Task: give the experimental result for ZnS (ceramic, Irtran 2, hot-pressed).
Answer: Young's modulus 96.46 GPa

Q: What Young's modulus has been measured for B4C (whisker)?
A: 490 GPa.

Task: give the experimental result for TiC (from single-crystal elastic compliances, along [100], 298 K).
Answer: Young's modulus 476 GPa

Q: What Young's modulus has been measured for Al2O3 (ceramic, fine-grained)?
A: 416 GPa.

Q: What Young's modulus has been measured for KCl (forged, 298 K)?
A: 24 GPa.

Q: What Young's modulus has been measured for SiC (ceramic, hot pressed)?
A: 453 GPa.

Q: What Young's modulus has been measured for Mo (bcc, 1273 K)?
A: 269 GPa.

Q: What Young's modulus has been measured for Ti (220 K)?
A: 120 GPa.

Task: give the experimental result for Al2O3 (ceramic).
Answer: Young's modulus 346 GPa

Q: What Young's modulus has been measured for TiBe12 (polycrystal, 99.1% dense, 1533 K)?
A: 48.25 GPa.

Q: What Young's modulus has been measured for Y3Al5O12 (Ia-3d, garnet, Nd-doped)?
A: 290 GPa.

Q: What Young's modulus has been measured for Si3N4 (ceramic, hot-pressed, 97% Si3N4 with additives)?
A: 314 GPa.

Q: What Young's modulus has been measured for Cu0.53Ni0.47 (nominal 55Cu-45Ni by weight, 293 K)?
A: 150.44 GPa.

Task: give the experimental result for Cu (fcc, along [111], 298 K).
Answer: Young's modulus 190.98 GPa

Q: What Young's modulus has been measured for Ti0.564Nb0.436 (polycrystal, water-quenched after 24 h at 900 C, 298 K)?
A: 84 GPa.

Task: give the experimental result for SiO2 (amorphous, fused quartz).
Answer: Young's modulus 69.6 GPa

Task: give the experimental result for Fe80B20 (amorphous).
Answer: Young's modulus 152 GPa

Task: give the experimental result for Al (Fm-3m, fcc).
Answer: Young's modulus 77.4 GPa

Q: What Young's modulus has been measured for Be (polycrystal, metal wire)?
A: 245 GPa.

Task: give the experimental result for C (polycrystal, graphite, pyrolytic graphite, in the basal plane, 298 K).
Answer: Young's modulus 34 GPa

Q: What Young's modulus has been measured for Ni78Si10B12 (amorphous)?
A: 78.5 GPa.

Task: give the experimental result for Al2O3 (sample density 3.8 g/cm3, 293 K).
Answer: Young's modulus 350 GPa

Q: What Young's modulus has been measured for ZnSe (ceramic, hot pressed, 298 K)?
A: 71 GPa.

Task: give the experimental result for Mn.
Answer: Young's modulus 208 GPa